| Crystal | Band-gap energy (eV) |
|---|---|
| diboron trioxide | 9.0 |
| barium metaborate (BaB2O4) | 6.2 |
| molybdenum diboride (MoB2) | 0 |
| BC2N | 2.0 |